Laboratory data

compound & method & Young's modulus [GPa] \\
\hline
UO2 (293 K) & experiment & 214 \\